Values from experiment

| composition | vacancy migration energy [eV], experimental |
|---|---|
| Na (bcc) | 0.04 |